According to lab measurements, CaCO3 (R-3c, calcite, 4He, natural mineral, evidence for multi-domain behaviour, for He) has an activation energy of diffusion of 136 kJ/mol.